Measured properties

compound	static permittivity (experimental)
WO3 (ceramic, pressed and sintered samples)	1000
(Ta2O5)0.92(TiO2)0.08 (ceramic, H-TiTa18O47 type, monoclinic, laser sintered at 2.037 kW/cm2)	450
Ba2.9775MgTa2O9 (ceramic, microwave frequency)	25
MgF2 (film, evaporated film, at 100 Hz after aging in vacuum)	4.9